[measured] Si (Fd-3m, diamond, drift, 300 K): electron mobility = 0.13 m²/(V s)
[measured] AlSb (not accurately determined, 293 K): electron mobility = 0.02 m²/(V s)
[measured] Si (diamond cubic, maximum value, 300 K): electron mobility = 0.143 m²/(V s)
[measured] SiC (6H, in the basal plane): electron mobility = 0.05 m²/(V s)
[measured] InSb (polycrystal, 2.6e+17 carriers per cm³, n-type, undoped, stoichiometric melt, 300 K): electron mobility = 4.79 m²/(V s)
[measured] SiC (P63mc, 6H, doping about 1e17 cm-3, 300 K): electron mobility = 0.025 m²/(V s)
[measured] Pb0.83Sn0.17Se (5.9e+17 carriers per cm³, n-type, annealed at 436 C, Hall, 1.8 K): electron mobility = 3.74 m²/(V s)
[measured] ZnO (highest observed, 77 K): electron mobility = 0.22 m²/(V s)
[measured] Hg0.66Cd0.34Te (4.7e+14 carriers per cm³, n-type, Hall, 77 K): electron mobility = 2.3 m²/(V s)
[measured] InAs (F-43m, zincblende, 298 K): electron mobility = 3.33 m²/(V s)
[measured] GaAs (3e+15 carriers per cm³, n-type, 300 K): electron mobility = 0.64 m²/(V s)
[measured] SiC (P63mc, 4H, undoped, 300 K): electron mobility = 0.08 m²/(V s)